Values from experiment

Cu (typical value) was studied experimentally, and its Poisson's ratio equals 0.35. As measured, Co (β (HCP)) is found to have a Poisson's ratio of 0.32. Ni (polycrystal) was studied experimentally, and its Poisson's ratio equals 0.31. Be (polycrystal, hexagonal, derived from measured elastic moduli) was studied experimentally, and its Poisson's ratio equals 0.08. Si (transverse strain along [1-1-2], (110) wafer, along [1-11]) was studied experimentally, and its Poisson's ratio equals 0.18. Al2O3 (ceramic, 99.6% alumina) was studied experimentally, and its Poisson's ratio equals 0.2. As measured, W (673 K) is found to have a Poisson's ratio of 0.29. Al6Si2O13 (ceramic, mullite, density 2.779 g/cm3, not fully dense) was studied experimentally, and its Poisson's ratio equals 0.24.